According to lab measurements, CuInTe2 (I-42d, chalcopyrite, from observed A, B, C transitions via quasi-cubic model) has a spin-orbit splitting of the valence band of 0.61 eV.

According to lab measurements, CuInTe2 (I-42d, chalcopyrite, from interband transitions, quasi-cubic model) has a spin-orbit splitting of the valence band of 0.61 eV.

In the laboratory, CuInTe2 (I-42d, chalcopyrite, from measured transition energies via quasicubic model, 300 K) shows a spin-orbit splitting of the valence band of 0.61 eV.

In the laboratory, GaSb (4.2 K) shows a spin-orbit splitting of the valence band of 0.752 eV.

According to lab measurements, GaAs (p-type) has a spin-orbit splitting of the valence band of 0.35 eV.

According to lab measurements, CuInSe2 (I-42d, chalcopyrite, from observed A, B, C transitions via quasi-cubic model, 77 K) has a spin-orbit splitting of the valence band of 0.23 eV.

In the laboratory, LiBr shows a spin-orbit splitting of the valence band of 0.52 eV.

According to lab measurements, GaAs (F-43m, zinc blende) has a spin-orbit splitting of the valence band of 0.341 eV.

In the laboratory, BaS (from exciton doublet at absorption edge) shows a spin-orbit splitting of the valence band of 0.17 eV.

In the laboratory, CdTe shows a spin-orbit splitting of the valence band of 0.927 eV.

In the laboratory, GaSb (F-43m, zincblende, 30 K) shows a spin-orbit splitting of the valence band of 0.749 eV.

According to lab measurements, AlAs (300 K) has a spin-orbit splitting of the valence band of 0.29 eV.

According to lab measurements, ZnSe has a spin-orbit splitting of the valence band of 0.41 eV.

In the laboratory, CdS (cubic) shows a spin-orbit splitting of the valence band of 0.07 eV.

According to lab measurements, AgInTe2 (I-42d, chalcopyrite, from measured transition energies via quasicubic model, 300 K) has a spin-orbit splitting of the valence band of 0.74 eV.

In the laboratory, Ga0.6In0.4Sb (polycrystal, 300 K) shows a spin-orbit splitting of the valence band of 0.74 eV.

According to lab measurements, ZnTe (F-43m, sphalerite) has a spin-orbit splitting of the valence band of 0.93 eV.

According to lab measurements, HgSe (F-43m, zincblende, 10 K) has a spin-orbit splitting of the valence band of 0.396 eV.

According to lab measurements, CuCl has a spin-orbit splitting of the valence band of -0.05 eV.

According to lab measurements, GaAs (cubic) has a spin-orbit splitting of the valence band of 0.341 eV.

According to lab measurements, ZnSe (F-43m, zinc blende, at liquid nitrogen or helium temperature) has a spin-orbit splitting of the valence band of 0.43 eV.

According to lab measurements, Mg2Ge (Fm-3m, CaF2 type) has a spin-orbit splitting of the valence band of 0.2 eV.

According to lab measurements, Ne (fcc, from splitting of the exciton doublet) has a spin-orbit splitting of the valence band of 0.09 eV.

According to lab measurements, RbI has a spin-orbit splitting of the valence band of 1.21 eV.